Measured properties

Experiment gives Ba4Sm9.333Ti18O54 (ceramic, tungsten bronze type, microwave frequency) a static permittivity of 80.96.
Experiment gives SiO2 (amorphous, film, RF sputtered) a static permittivity of 4.
Experiments find that Li2SO4(H2O) (component eps33, 298 K) has a static permittivity of 6.5.
Experiment gives BaTiO3 (ceramic, tetragonal perovskite, poled, clamped (constant strain), along perpendicular to poling axis) a static permittivity of 1115.
Experiment gives NH4H2AsO4 (tetragonal, paraelectric, constant stress (free), along a) a static permittivity of 75.
Experiment gives ZnCO3 (smithsonite, at 1 THz, in the basal plane, 290 to 295 K) a static permittivity of 9.3.
Experiment gives Bi0.475Na0.4425K0.025Li0.0075Ba0.05TiO3 (ceramic, at 1 kHz, poled) a static permittivity of 766.
Experiments find that NaNbO3 (orthorhombic, along a, 298 K) has a static permittivity of 76.
Experiments find that Tm2O3 (cubic, bulk value) has a static permittivity of 12.6.
Experiments find that AlN (ceramic) has a static permittivity of 8.
Experiment gives Al2O3 (R-3c, α (corundum), 10^3 to 10^10 Hz, along c, 298 K) a static permittivity of 11.5.
Experiment gives BaMgF4 (clamped, eps22, along b) a static permittivity of 8.
Experiments find that RbHSO4 (epsilon22, at 100 kHz, along b, 298 K) has a static permittivity of 8.
Experiments find that SO3 (at 357 MHz, 292 K) has a static permittivity of 3.64.
Experiment gives MgWO4 (ceramic, at microwave frequency, sintered at 1150 C) a static permittivity of 13.1.
Experiment gives SiO2 (quartz, constant stress, along a) a static permittivity of 4.52.
Experiment gives YBa2NbO6 (Fm-3m, at 1 MHz) a static permittivity of 33.
Experiments find that TbFeO3 (orthoferrite, at 537 GHz, along b, 300 K) has a static permittivity of 24.
Experiment gives Al2O3 (sapphire, at 1 MHz, along c) a static permittivity of 11.6.
Experiments find that KBr (at 5 K or lower, 5 K) has a static permittivity of 4.52.
Experiments find that (PbMg0.3333Nb0.6667O3)0.67(PbTiO3)0.33 (poled, clamped (constant strain), along c) has a static permittivity of 679.
Experiment gives Al2O3 (ceramic, microwave frequency, small oxide sintering-aid addition) a static permittivity of 10.05.
Experiments find that NaNO2 (clamped, X2 polar axis, along X1) has a static permittivity of 5.
Experiment gives BaMgF4 (eps11, listed in unclamped column, along a) a static permittivity of 14.75.